## Nd (373 K)
Experimental results
thermal conductivity: 16.7 W/(m K)

## AlN (ceramic, sintered filler grain, 5 wt% Y2O3 sintering aid)
Experimental results
thermal conductivity: 266 W/(m K)

## W (291 K)
Experimental results
thermal conductivity: 146 W/(m K)

## Ag (RRR 30, 94 K)
Experimental results
thermal conductivity: 429 W/(m K)